Eu (provisional value, 273.2 K) was studied experimentally, and its thermal conductivity equals 0.14 W/(cm K).
As measured, Pt (high-purity, 1000 K) is found to have a thermal conductivity of 0.787 W/(cm K).
W (approximate value, temperature only roughly 1000 K, 1000 K) was studied experimentally, and its thermal conductivity equals 1.21 W/(cm K).
As measured, Bi (polycrystal, 373.2 K) is found to have a thermal conductivity of 0.0722 W/(cm K).